(LiFe5O8)0.65(CdFe2O4)0.35 (spinel, 0 K) | measured | saturation moment per atom 0.59 μB